Values from experiment

According to lab measurements, GaAs (at 619.75 nm, 298 K) has an extinction coefficient of 0.211.